| Crystal | Forbidden gap (eV) |
|---|---|
| AgCd₂GaSe₄ | 1.7 |
| silver aluminium diselenide | 2.55 |
| CuAgZnSnS₄ | 1.4 |
| AgIn₂ | 0 |